Laboratory data

According to lab measurements, Mg3(AsO4)2(H2O)8 (at 589 nm, hörnesite, monoclinic, greatest principal value) has a refractive index of 1.596. According to lab measurements, BiVO4 (at 671 nm, pucherite, orthorhombic, lithium line, middle principal value) has a refractive index of 2.5. In the laboratory, GeO2 (at 589 nm, quartz type, least principal value) shows a refractive index of 1.695. In the laboratory, KAl3Si3O10(OH)F (at 589 nm, mica, least principal value) shows a refractive index of 1.552. In the laboratory, Al2O3 (film, at 633 nm, rf sputtered at 1 W/cm2 without substrate bias) shows a refractive index of 1.67. In the laboratory, Ba2Na4CeFeNb2Si8O28(H2O)5 (P63/mcm, at 589 nm, ilimaussite, along c) shows a refractive index of 1.695. In the laboratory, MgSiO3 (at 589 nm, enstatite (orthorhombic), natural colourless gem, Mg-rich, middle principal value) shows a refractive index of 1.661. According to lab measurements, BaTiO3 (at 600 nm, along c) has a refractive index of 2.372. In the laboratory, BaY2F8 (at 589 nm, middle principal value) shows a refractive index of 1.5235. According to lab measurements, C (Fd-3m, at 589 nm, diamond) has a refractive index of 2.423. According to lab measurements, (NH4)3RhCl6(H2O) (at 589 nm, orthorhombic, middle principal value) has a refractive index of 1.75. In the laboratory, MoSi2 (I4/mmm, at 590.4 nm, C11b, along c) shows a refractive index of 4.755. According to lab measurements, PdCl2 (at 589 nm, PdCl2 type, middle principal value) has a refractive index of 2.17. In the laboratory, LiMn0.4Fe0.6PO4 (at 589 nm, triphylite, greatest principal value) shows a refractive index of 1.695. According to lab measurements, Li3PO4 (Pmn21, at 589 nm, lithiophosphate, least principal value) has a refractive index of 1.55. According to lab measurements, Na3Sr(PO4)(CO3) (P21, at 589 nm, crawfordite, natural sample, about 0.81 Sr per formula, middle principal value) has a refractive index of 1.564. In the laboratory, S (at 589 nm, native sulfur (biaxial), least principal value) shows a refractive index of 1.95. According to lab measurements, NaAlSi3O8 (at 589 nm, low albite (triclinic, ordered), least principal value) has a refractive index of 1.531. According to lab measurements, (NH4)4CeF8 (at 589 nm, middle principal value) has a refractive index of 1.475. According to lab measurements, Mg (at 578 nm, in vacuum) has a refractive index of 0.48. According to lab measurements, NaH2PO4(H2O)2 (at 589 nm, greatest principal value) has a refractive index of 1.4814. In the laboratory, Fe3(SO4)4(H2O)14 (at 589 nm, greatest principal value) shows a refractive index of 1.583. According to lab measurements, TiO2 (film, approximate value) has a refractive index of 2.3. According to lab measurements, InAs (infrared) has a refractive index of 3.4. In the laboratory, SmCl3(H2O)6 (at 589.3 nm, monoclinic, middle principal value) shows a refractive index of 1.569. According to lab measurements, (NH4)3UO2F5 (at 589 nm, in the basal plane) has a refractive index of 1.495. In the laboratory, Na6MgB24O40(H2O)22 (at 589 nm, rivadavite, greatest principal value) shows a refractive index of 1.497. According to lab measurements, Co(UO2)2(AsO4)2(H2O)8 (at 589 nm, metakirchheimerite, least principal value) has a refractive index of 1.617. According to lab measurements, Li(N2H5)BeF4 (at 1060 nm, along b, 298 K) has a refractive index of 1.4005. According to lab measurements, TiO2 (P42/mnm, rutile, average index, visible light) has a refractive index of 2.76. According to lab measurements, Al(OH)3 (P21/c, at 589 nm, hydrargillite (gibbsite), middle principal value) has a refractive index of 1.566. According to lab measurements, Cu(UO2)2(PO4)2(H2O)8 (P4/n, at 589 nm, metatorbernite, approximate, along c) has a refractive index of 1.624.